Measured properties

compound	magnetic order (measured)
FeF3 (R-3c)	antiferromagnetic
LuCu3Mn4O12 (Im-3, A-site-ordered perovskite)	ferrimagnetic
TmMnO3 (Pnma, orthorhombic perovskite, E-type)	antiferromagnetic
U2N3 (β)	ferromagnetic
Pr0.7Ba0.3MnO3 (perovskite, ferromagnetic insulator between 190 and 150 K)	ferromagnetic
CeAuGe	ferromagnetic
Fe2O3 (R-3c, corundum, weak parasitic ferromagnetism only between 253 and 953 K)	antiferromagnetic
FeTe (tetragonal, ultrathin CVD nanoplates)	antiferromagnetic
RuSr2GdCu2O8 (Ru-1212, G-type order of Ru sublattice, with weak ferromagnetic component seen in magnetisation)	antiferromagnetic
CuClLaTa2O7 (P4/mmm, collinear)	antiferromagnetic
Fe0.25NbS2	antiferromagnetic
Mn3Pt (Pm-3m, cubic, noncollinear below 365 K)	antiferromagnetic
Nd3Co11Ni2B2	ferromagnetic
Fe2Ge (ε)	ferromagnetic
CrSBr (bulk, A-type)	antiferromagnetic
Yb0.882Fe4Sb12 (filled skutterudite)	ferromagnetic
GdFeO3 (Pnma, orthorhombic perovskite, G-type)	antiferromagnetic
Eu0.95La0.05B6	ferromagnetic
CuO (C2/c, monoclinic)	antiferromagnetic
Fe2O3 (hematite (alpha))	antiferromagnetic
CoPt (fcc, atomically disordered)	ferromagnetic
Sr2CrWO6 (double perovskite)	ferrimagnetic
Y9Co7 (itinerant)	ferromagnetic
Gd7Rh3	antiferromagnetic
NdTi2Al20	antiferromagnetic
PtMnSb (C1b)	ferromagnetic
CrAs (orthorhombic, NiAs-related)	antiferromagnetic
BaCrF5 (P212121, powder)	antiferromagnetic
NdMn2Ge2	ferromagnetic
CeAs (NaCl type)	antiferromagnetic
Fe90Zr10 (amorphous, melt-spun ribbon, domains seen down to 4 K)	ferromagnetic
Ba2NiReO6 (perovskite)	ferromagnetic